## BaSnO3 (Pm-3m, cubic perovskite, La-doped, maximum, about 1e20 cm-3 electrons, Hall, 298 K)
Experimental results
electron mobility: 320 cm²/(V s)

## Bi2Te3 (rhombohedral, 300 K)
Experimental results
electron mobility: 1250 cm²/(V s)

## GaAs (2.7e+07 carriers per cm³, undoped semi-insulating, HP-LEC grown, 300 K)
Experimental results
electron mobility: 6900 cm²/(V s)

## GaN (P63mc, wurtzite, bulk)
Experimental results
electron mobility: 1250 cm²/(V s)

## In2O3 (film, 1e+20 carriers per cm³, Sn-doped (ITO), post-oxidized, Hall)
Experimental results
electron mobility: 20 cm²/(V s)

## ZnO (film, 1.6e+18 carriers per cm³, n-type, grown at 60 mTorr oxygen on sapphire, Hall, 300 K)
Experimental results
electron mobility: 14 cm²/(V s)

## BaTiO3 (oxygen-deficient, approximate value, Hall)
Experimental results
electron mobility: 0.1 cm²/(V s)

## Si (film, 1e+17 carriers per cm³, n-type, Sb-doped, MBE layer on Si(001), approximate, Hall, 300 K)
Experimental results
electron mobility: 650 cm²/(V s)

## Ge (Fd-3m, diamond, highest reported value, drift, 300 K)
Experimental results
electron mobility: 3900 cm²/(V s)

## KNbO3 (intrinsic band mobility, along b)
Experimental results
electron mobility: 1 cm²/(V s)

## Ga2O3 (3.1e+18 carriers per cm³, β, optical mobility from plasma broadening, taking m*=0.28; n-type, Sn-doped, along b)
Experimental results
electron mobility: 44 cm²/(V s)

## GaAs (doped n-type, plasma frequency 533 cm-1, Hall)
Experimental results
electron mobility: 2360 cm²/(V s)